formula & method & density [g/cm³] \\
\hline
NbSi2 (P6422, CrSi2 type) & experiment & 5.65 \\
Ca(OH)2 (portlandite) & experiment & 2.3 \\
Pd (spectroscopically pure, 293 K) & experiment & 12.027 \\
Pb2(UO2)(PO4)2 (anhydrous form of parsonsite) & experiment & 6.29 \\
Mg1.9V3O8 (monoclinic, calculated crystallographic density) & experiment & 3.41 \\
MoCl4 & experiment & 3.2 \\
K0.5NbS2(H2O)0.4 (P-62c, directly measured, not X-ray) & experiment & 3.35 \\
Cs4Sn4Se10(H2O)3.2 (triclinic, calculated from X-ray cell) & experiment & 4.33 \\
(H3O)2SO4 (directly measured density) & experiment & 1.761 \\
MoC & experiment & 8.48 \\
La (α (hcp'), 298 K) & experiment & 6.166 \\
C (graphite, theoretical (pore-free) density) & experiment & 2.22 \\
Al(SO4)(OH)(H2O)5 (P21/c, jurbanite, measured specific gravity) & experiment & 1.786 \\
TaH0.76 & experiment & 15.1 \\
Pb (fcc, 293 K) & experiment & 11.36 \\
Al2S3 (X-ray density) & experiment & 2.33 \\
CrB2 & experiment & 5.2 \\
Cu2Te (P6/mmm, hexagonal) & experiment & 7.27 \\
Na8Al6Si6O24(SO4) (noselite) & experiment & 2.34 \\
Be2(OH)(BO3) (hambergite) & experiment & 2.359 \\
Co2Si2O6 (Pbca, orthopyroxene) & experiment & 4.222 \\
Fe2SiO4 (α, 298 K) & experiment & 4.393 \\
MgCl2(NH4Cl)(H2O)6 (orthorhombic) & experiment & 1.456 \\
Zn4Si2O7(OH)2(H2O) (hemimorphite) & experiment & 3.475 \\
Na3Fe(PO4)(CO3) (P21/m, bonshtedtite) & experiment & 3.05 \\
Cs2(UO2)2(SO4)3 (P-421m, experimental density) & experiment & 4.74 \\
S (yellow, 293 K) & experiment & 2.1 \\
CsNO2 (Pm-3m, cubic) & experiment & 3.5 \\
Mo3P (α-V3S type, 298 K) & experiment & 9.07 \\
PbS (galena, 298 K) & experiment & 7.597 \\
NaAlSiO4 (nepheline, 294 K) & experiment & 2.619 \\
Sb (gray, rhombohedral) & experiment & 6.79 \\